Laboratory data

When LiI (for Li-I) is measured, the bond length is 3.03 Å.
Researchers measured Fe3Al2Si3O12 (almandine, mean over the six bonds of the octahedral site, for Al-O) and found that its bond length is 1.896 Å.